Ba (heat of atomisation at 298 K and 1 atm, 298 K) was studied experimentally, and its cohesive energy equals 42 kcal/mol.
As (heat of atomization at 300 K, 300 K) was studied experimentally, and its cohesive energy equals 69 kcal/mol.
SnCl2 (298 K) was studied experimentally, and its cohesive energy equals 217 kcal/mol.
MoB2 (derived from the formation enthalpy) was studied experimentally, and its cohesive energy equals 446.1 kcal/mol.
B (standard enthalpy of formation of gaseous atoms) was studied experimentally, and its cohesive energy equals 134.5 kcal/mol.
As measured, Sr (298 K) is found to have a cohesive energy of 39 kcal/mol.
Si (atomisation enthalpy at 300 K, 300 K) was studied experimentally, and its cohesive energy equals 105 kcal/mol.
As measured, Cu is found to have a cohesive energy of 76 kcal/mol.
Hf (enthalpy of atomization at 298 K, 298 K) was studied experimentally, and its cohesive energy equals 148 kcal/mol.
As measured, Cs (sublimation enthalpy at 298 K, 298 K) is found to have a cohesive energy of 18.67 kcal/mol.
As measured, Li (heat of atomization from standard state, 298 K) is found to have a cohesive energy of 38 kcal/mol.
Be (heat of sublimation) was studied experimentally, and its cohesive energy equals 77 kcal/mol.
As measured, Cd (P63/mmc, hcp, heat of sublimation at 0 K, 0 K) is found to have a cohesive energy of 27 kcal/mol.
As measured, S (orthorhombic, heat of sublimation) is found to have a cohesive energy of 66.4 kcal/mol.
Li (bcc, sublimation enthalpy) was studied experimentally, and its cohesive energy equals 36.2 kcal/mol.
As measured, Ba (heat of sublimation) is found to have a cohesive energy of 42.5 kcal/mol.
As measured, Sb (heat of atomization from standard state, 298 K) is found to have a cohesive energy of 61 kcal/mol.
U was studied experimentally, and its cohesive energy equals 125 kcal/mol.
As measured, Sn (Fd-3m, gray tin, atomization energy) is found to have a cohesive energy of 72.2 kcal/mol.
As measured, Cr (heat of atomization at 25 C, 298 K) is found to have a cohesive energy of 95 kcal/mol.
Ni (298 K) was studied experimentally, and its cohesive energy equals 102.8 kcal/mol.
As measured, Li (heat of sublimation at the melting point) is found to have a cohesive energy of 38.3 kcal/mol.
As measured, S (standard enthalpy of atomization, not 0 K, 298 K) is found to have a cohesive energy of 66.6 kcal/mol.
As measured, Mo (enthalpy of formation of gaseous atoms at 298 K, 298 K) is found to have a cohesive energy of 157 kcal/mol.